compound & method & unit cell \\
\hline
Ti2Be17 (R-3m, Nb2Be17 type) & experiment & a = 7.34 Å, c = 10.73 Å \\
KAlSi3O8 (intermediate microcline, natural, Or100) & experiment & a = 8.578 Å, b = 12.96 Å, c = 7.211 Å \\
Bi10Ti5Nb2O30 (film, 2-1 natural superlattice of Bi3TiNbO9 and Bi4Ti3O12, on Pt/TiO2/SiO2/Si, deposited at 0.07 Torr oxygen) & experiment & c = 83 Å \\
MnTe (P63/mmc, NiAs type (B8)) & experiment & a = 4.13 Å, c = 6.71 Å \\
RuSi (β, face-centered cubic) & experiment & a = 4.7 Å \\
FeS (troilite) & experiment & a = 5.962 Å, c = 11.75 Å \\
Cu2Sn3S7 (monoclinic) & experiment & c = 12.71 Å \\
GeSe0.825Te0.175 (hexagonal, 533 K) & experiment & a = 3.807 Å, c = 15.64 Å \\